Measured properties

As measured, ZrSiO4 (I41/amd, at 589 nm, zircon, along c) is found to have a refractive index of 2.
LiAlSi4O10 (at 589 nm, petalite, natural crystal, middle principal value) was studied experimentally, and its refractive index equals 1.5.
PbSiO3 (Pc, at 589 nm, alamosite, greatest principal value) was studied experimentally, and its refractive index equals 2.
Ba2NaNb5O15 (at 532 nm, along c) was studied experimentally, and its refractive index equals 2.3.
La(PO3)3 (amorphous, at 546.06 nm, melt-quenched glass) was studied experimentally, and its refractive index equals 1.6.
CuAl4SO4(OH)12(H2O)3 (at 589 nm, chalcoalumite) was studied experimentally, and its refractive index equals 1.5.
As measured, Al2O3 (at 589.6 nm, γ, microcrystalline) is found to have a refractive index of 1.7.
As measured, Cu (at 231.3 nm, bulk metal) is found to have a refractive index of 1.4.
FeAl2(SO4)4(H2O)22 (at 589 nm, halotrichite, middle principal value) was studied experimentally, and its refractive index equals 1.5.
As measured, Ba2NaNb5O15 (at 1060 nm, along b) is found to have a refractive index of 2.3.
As measured, Al0.804Ga0.196As (at 826.6 nm, pseudo-optical function, no surface overlayer correction) is found to have a refractive index of 3.1.
As measured, HNaNH4AsO4(H2O)4 (at 589 nm, greatest principal value) is found to have a refractive index of 1.5.
As measured, Pt(NH3)4Cl2(H2O) (at 589 nm, tetragonal, along c) is found to have a refractive index of 1.7.
As measured, CaAl2Si2O8 (anorthite, single value for birefringent crystal) is found to have a refractive index of 1.6.
Na7(AsO4)2F(H2O)19 (at 671 nm, cubic, Li light) was studied experimentally, and its refractive index equals 1.5.
Be3Al2Si6O18 (at 589 nm, beryl, greenish crystal, along c) was studied experimentally, and its refractive index equals 1.6.